As measured, YBa2Cu3O6.40 (tetragonal, Cu1-O4 (apical) bond, for Cu-O, 298 K) is found to have a bond length of 1.797 Å.

BaNi9P5 (P63/mmc, for Ba-Ni) was studied experimentally, and its bond length equals 3.49 Å.